Experimental results

Q: What static permittivity has been measured for Al2O3 (ceramic, 60 Hz to 1 MHz, specific gravity 3.1-3.9, 293 K)?
A: 8.5.

Q: What static permittivity has been measured for Ba0.6Sr0.4TiO3 (film, at 100 kHz, undoped, 0.26 um thick, 298 K)?
A: 450.

Task: give the experimental result for K2SO4 (along optical axis of greatest refractive index).
Answer: static permittivity 4.5

Q: What static permittivity has been measured for SiO2 (amorphous, fused silica, at 1 MHz)?
A: 3.8.

Q: What static permittivity has been measured for ZnO (wurtzite)?
A: 9.2.

Task: give the experimental result for Mg1.9La0.1Al4Si5O18.05 (ceramic, cordierite, at 14.3 GHz).
Answer: static permittivity 6.7

Q: What static permittivity has been measured for Ba3MgTa2O9 (ceramic, perovskite, at 10 GHz, commercial ceramic)?
A: 24.

Task: give the experimental result for CaYAlO4 (tetragonal, K2NiF4 type, one of two listed values).
Answer: static permittivity 16

Q: What static permittivity has been measured for Bi12TiO20 (sillenite, at 1 kHz)?
A: 47.

Task: give the experimental result for BaSe.
Answer: static permittivity 11

Q: What static permittivity has been measured for Nb2O5 (H, average value, along perpendicular to b)?
A: 30.

Task: give the experimental result for LiTaO3.
Answer: static permittivity 34

Q: What static permittivity has been measured for CoNb2O6 (Pbcn, ceramic, columbite, microwave frequency)?
A: 20.

Q: What static permittivity has been measured for Ba0.8Pb0.2TiO3 (ceramic)?
A: 220.

Task: give the experimental result for TlI (at 100 kHz, 298 K).
Answer: static permittivity 22

Q: What static permittivity has been measured for Ga0.47In0.53As (300 K)?
A: 14.